composition & method & unit cell \\
\hline
NiMn3N (Pm-3m, cubic antiperovskite) & experiment & a = 3.89 Å \\